Measurements on Co3S4 (linnaeite, 298 K) yield a density of 4.877 g/cm³.
By experiment, one obtains for BaCdGeS4 (orthorhombic, X-ray density) a density of 4.056 g/cm³.
By experiment, one obtains for Bi3O(OH)(PO4)2 (petitjohnite, from X-ray cell) a density of 6.99 g/cm³.
By experiment, one obtains for CuGaSnSe4 (tetragonal, calculated from X-ray cell) a density of 5.42 g/cm³.